Laboratory data

Q: What unit cell has been measured for C (Fd-3m, film, diamond, CVD diamond)?
A: a = 3.56 Å.

Q: What unit cell has been measured for Bi5Ti3FeO15 (Aurivillius, orthorhombic)?
A: a = 5.47 Å, b = 5.44 Å, c = 41.25 Å.

Task: give the experimental result for RhAs (MnP type (B31)).
Answer: unit cell b = 3.6 Å

Task: give the experimental result for Bi1.6Pb0.4Sr2Ca2Cu3O10 (pseudo-tetragonal).
Answer: unit cell a = 5.41 Å, b = 5.41 Å, c = 37.1 Å

Task: give the experimental result for Sc2Si2O7 (thortveitite).
Answer: unit cell a = 6.54 Å, b = 8.52 Å, c = 4.67 Å

Q: What unit cell has been measured for Fe1.76Ge (P63/mmc, ε, NiAs type)?
A: a = 4.04 Å, c = 5.03 Å.

Task: give the experimental result for BaTi0.96Zr0.04O3 (Pm-3m, ceramic, cubic perovskite, nominal composition, trace BaZrO3 second phase).
Answer: unit cell a = 4.02 Å

Task: give the experimental result for U2N3 (Ia-3, Mn2O3 type).
Answer: unit cell a = 10.7 Å

Q: What unit cell has been measured for Fe4N (γ' (cubic))?
A: a = 3.8 Å.

Task: give the experimental result for DyMn2O5 (298 K).
Answer: unit cell c = 5.69 Å

Q: What unit cell has been measured for Sb?
A: a = 4.31 Å, c = 11.27 Å.

Task: give the experimental result for LiIn (Fd-3m, NaTl type, 300 K).
Answer: unit cell a = 6.79 Å

Q: What unit cell has been measured for CuLuPbSe3 (orthorhombic)?
A: a = 10.39 Å, b = 4.02 Å, c = 13.41 Å.

Task: give the experimental result for Cd(NH3)6I2 (Fm-3m, K2PtCl6 type).
Answer: unit cell a = 11.04 Å

Task: give the experimental result for Co0.65Zn0.35Fe2O4 (Fd-3m, ceramic, spinel).
Answer: unit cell a = 8.42 Å

Task: give the experimental result for B12C3 (boron carbide type).
Answer: unit cell a = 5.6 Å, c = 12.12 Å

Q: What unit cell has been measured for BaFe12O19 (P63/mmc, film, magnetoplumbite, strained film near interface, about 2% dilated)?
A: a = 6.01 Å, c = 23.66 Å.

Q: What unit cell has been measured for Gd3Al5O12 (Ia-3d, garnet)?
A: a = 12.11 Å.

Task: give the experimental result for Ta5Si3 (tetragonal).
Answer: unit cell a = 9.88 Å, c = 5.06 Å

Task: give the experimental result for Al70Co15Ni15 (decagonal quasicrystal, period along tenfold axis, rounded, along c).
Answer: unit cell c = 4 Å

Task: give the experimental result for AgGaTe2 (I-42d, chalcopyrite).
Answer: unit cell a = 6.28 Å, c = 11.94 Å

Task: give the experimental result for Ca2Nd8(SiO4)6O2 (P63/m, apatite).
Answer: unit cell a = 9.52 Å, c = 7 Å

Task: give the experimental result for Ge (Fd-3m, diamond).
Answer: unit cell a = 5.65 Å

Q: What unit cell has been measured for Ca2SiO4 (powder, γ)?
A: a = 5.08 Å.